Measured properties

In the laboratory, La2CoTiO6 (ceramic, microwave frequency) shows a static permittivity of 25.
According to lab measurements, CoNb2O6 (component 33, at 5-500 kHz, 298 K) has a static permittivity of 33.
According to lab measurements, BeO (ceramic, purity above 99%) has a static permittivity of 6.5.
In the laboratory, Si3N4 shows a static permittivity of 7.6.
In the laboratory, KBr (at 5 K or lower, 5 K) shows a static permittivity of 4.52.
In the laboratory, CaCO3 (at 10 kHz, in the basal plane, 290 to 295 K) shows a static permittivity of 8.5.
In the laboratory, SrO shows a static permittivity of 13.
According to lab measurements, PbCO3 (cerussite, at 75 cm wavelength, along c) has a static permittivity of 19.2.
According to lab measurements, Ba2NaNb5O15 (orthorhombic, clamped (constant strain), along a, 296 K) has a static permittivity of 222.
According to lab measurements, Ba2NaNb5O15 (clamped, eps11, along a) has a static permittivity of 215.
According to lab measurements, SrTiO3 (film, at 1 GHz, undoped, epitaxial on LaAlO3) has a static permittivity of 215.
In the laboratory, AlN (P63mc, wurtzite, along c) shows a static permittivity of 9.66.
In the laboratory, CdSe (P63mc, wurtzite, directional average) shows a static permittivity of 9.63.
According to lab measurements, Ba1.2La4Ti4.2O15.6 (ceramic, at microwave frequencies) has a static permittivity of 44.9.
According to lab measurements, BaTiO3 (small AC field, approximate, along b, 298 K) has a static permittivity of 5000.
In the laboratory, SiO2 (film, oxide on Si) shows a static permittivity of 3.85.